composition & method & resistivity [μΩ cm] \\
\hline
Os (conductivity, rounded to integer) & experiment & 9.1 \\
Fe0.952Ni0.048 (95 wt% Fe, 400 K) & experiment & 27 \\
ZrN (298 K) & experiment & 14 \\
Cu (oxygen-free high-conductivity, annealed, 78 K) & experiment & 0.26 \\
Cu (200 K) & experiment & 1 \\
ZrC (cubic, approximate) & experiment & 43 \\
Ni0.589Co0.145Fe0.260Mn0.006 (composition converted from weight percent) & experiment & 18 \\
Ni (99.0% Ni, annealed) & experiment & 8 \\
Cu (annealed copper standard, 293 K) & experiment & 1.7 \\
Bi (298 K) & experiment & 122 \\
Mo & experiment & 5.7 \\
Pd (293 K) & experiment & 11 \\